Laboratory data

Measurements on CaSiO3 (wollastonite, 298 K) yield a volume thermal expansion coefficient of 24.04 10⁻⁶/K.

By experiment, one obtains for BaSO4 (293 K) a volume thermal expansion coefficient of 75 10⁻⁶/K.

By experiment, one obtains for CaF2 (Fm-3m, fluorite, 277 K) a volume thermal expansion coefficient of 57.4 10⁻⁶/K.

Measurements on NaCl (300 K) yield a volume thermal expansion coefficient of 118 10⁻⁶/K.